Measured properties

## ZnO (at 1058.2 nm, hexagonal, d15)
Measured results
second-harmonic coefficient: 2.32 pm/V

## TeO2 (at 1064 nm, tetragonal, d14)
Measured results
second-harmonic coefficient: 0.61 pm/V

## K0.8Na0.2Ba2Nb5O15 (at 1064.2 nm, d31)
Measured results
second-harmonic coefficient: 12.77 pm/V

## CdSe (at 2120 nm, d33)
Measured results
second-harmonic coefficient: 65.4 pm/V

## CdGeAs2 (I-42d, chalcopyrite, d14, relative to GaAs d14 = 90 pm/V)
Measured results
second-harmonic coefficient: 236.1 pm/V

## KTiOAsO4 (orthorhombic, d32)
Measured results
second-harmonic coefficient: 5.2 pm/V

## BaGa4Se7 (d13)
Measured results
second-harmonic coefficient: 20.4 pm/V

## GdCa4O(BO3)3 (d13)
Measured results
second-harmonic coefficient: -0.85 pm/V